Values from experiment

NiAl (Pm-3m, B2) by measurement -> density 5.9 g/cm³
Sc(NO3)3(H2O)4 (monoclinic) by measurement -> density 1.83 g/cm³
CaCO3 (calcite, 298 K) by measurement -> density 2.711 g/cm³
WC (ceramic, hot-pressed) by measurement -> density 15.6 g/cm³
Fe3N (hexagonal) by measurement -> density 7.36 g/cm³
SrO2(H2O)8 (P4/mmm, tetragonal) by measurement -> density 1.951 g/cm³
(NH4)3UO2F5 (tetragonal, 293 K) by measurement -> density 3.186 g/cm³
PrZn11 (I41/amd, powder, BaCd11 type, X-ray density) by measurement -> density 7.35 g/cm³
AgI (hexagonal) by measurement -> density 5.68 g/cm³
Pb2Ag3Sb3S8 (Cmme, diaphorite, specific gravity) by measurement -> density 6.04 g/cm³
SiB6 (orthorhombic, 300 K) by measurement -> density 2.43 g/cm³
Mn (298 K) by measurement -> density 7.47 g/cm³